composition	shear modulus (experimental) [GPa]
NaCl (Fm-3m, rock salt, Hill average of measured single-crystal constants, 295 K)	14.66
Rh (average of experimental values, 298 K)	149.19
Al (polycrystal, commercial purity foil)	26.5
Ti (α (hcp), shear on the (0002) plane, along [11-20], 298 K)	46
CaF2 (fluorite, isotropic average from single-crystal constants, 298 K)	42.4
BeO (polycrystal, 293 K)	165
Pt0.697Ir0.303 (673 K)	88.6
PbS (Fm-3m, galena, 298 K)	31.9
Cu (cast)	46.88
Fe (Im-3m, bcc)	81.5
AlN (P63mc)	130
SnO2	101.7